[experimental] Ge (Fd-3m, diamond, approximate, temperature dependent): Debye temperature = 300 K
[experimental] Cu (calorimetric, 14 to 773 K): Debye temperature = 315 K
[experimental] Mn (from heat capacity near half the Debye temperature, calorimetric): Debye temperature = 420 K
[experimental] TiO2 (P42/mnm, rutile): Debye temperature = 670 K
[experimental] ZnTe (F-43m, zinc blende, effective value from Lamb-Mössbauer factor): Debye temperature = 215 K
[experimental] Ba (from data between one third of the Debye temperature and the Debye temperature, resistivity): Debye temperature = 133 K
[experimental] Mg (hex): Debye temperature = 318 K
[experimental] Zr (calorimetric, 0 K): Debye temperature = 282 K
[experimental] MoC0.54 (α, rhombic, calorimetric): Debye temperature = 473 K
[experimental] Cd (from data between half the Debye temperature and the Debye temperature, calorimetric): Debye temperature = 165 K
[experimental] Cu (calorimetric): Debye temperature = 315 K
[experimental] Mg1.8Fe0.2SiO4 (olivine, derived from measured elastic moduli at T, elastic, 1000 K): Debye temperature = 688 K
[experimental] MgBaF4 (orthorhombic, Hill average of measured single-crystal constants, elastic, 293 K): Debye temperature = 367.4 K
[experimental] Ar (solid, low-temperature limit, near 0 K, calorimetric): Debye temperature = 93 K
[experimental] Sn (grey): Debye temperature = 260 K
[experimental] Cs (Im-3m, bcc, 298 K): Debye temperature = 43 K
[experimental] Zn (representative value): Debye temperature = 235 K
[experimental] Zn (crystalline state): Debye temperature = 339 K
[experimental] MoB2 (low temperature, acoustic modes only convention, calorimetric): Debye temperature = 534 K
[experimental] FeS2 (from specific heat between half and 1.5 times theta, calorimetric): Debye temperature = 600 K
[experimental] Cu (derived from average elastic wave velocity, elastic): Debye temperature = 335 K
[experimental] SN (polymeric (SN)x, approximate value, calorimetric): Debye temperature = 170 K
[experimental] Nd (α, value at 0 K, elastic): Debye temperature = 163 K
[experimental] Tl (approximate value): Debye temperature = 94 K
[experimental] Cu (polycrystal, calculated from measured polycrystalline elastic constants, elastic): Debye temperature = 325 K
[experimental] Cs8Na16Si136 (type-II clathrate, diffraction): Debye temperature = 416 K
[experimental] MnS (neutral-atom scattering factors, diffraction): Debye temperature = 318 K
[experimental] CdSe: Debye temperature = 135 K
[experimental] Co (Debye fit where heat capacity is half the Dulong-Petit value, calorimetric): Debye temperature = 385 K
[experimental] Pt (Debye fit where cv is half the Dulong-Petit value, calorimetric): Debye temperature = 230 K
[experimental] Zn (from low-temperature heat capacity, calorimetric): Debye temperature = 305 K
[experimental] PbF2: Debye temperature = 219 K